RhSi (P213, B20) | experimental | unit cell a = 4.69 Å
PrCu3Fe4O12 (Im-3, cubic AA'3B4O12-type perovskite) | experimental | unit cell a = 7.4 Å
Cs2Cr2O7 | experimental | unit cell a = 15.45 Å, b = 8.98 Å, c = 12.77 Å
PrPt3 (Pm-3m, ordered Cu3Au type) | experimental | unit cell a = 4.07 Å
La (P63/mmc, dhcp, 298 K) | experimental | unit cell a = 3.77 Å, c = 12.16 Å
FeB49 (R-3m, β-rhombohedral) | experimental | unit cell a = 10.95 Å, c = 23.86 Å
ZrC0.16N0.65 (Fm-3m, polycrystal, NaCl type) | experimental | unit cell a = 4.6 Å
V3O5 (low-temperature phase, 298 K) | experimental | unit cell c = 9.85 Å
NaCl (Fm-3m, rock salt) | experimental | unit cell a = 5.64 Å
Fe7Si8O22(OH)2 (grunerite, I2/m setting) | experimental | unit cell a = 9.94 Å
Mg32Zn26.76Al22.24 (Im-3, D8e (Mg32X49 type)) | experimental | unit cell a = 14.16 Å
ZrS3 (ZrSe3 type, possibly slightly S-deficient, 298 K) | experimental | unit cell a = 5.12 Å, b = 3.63 Å, c = 8.99 Å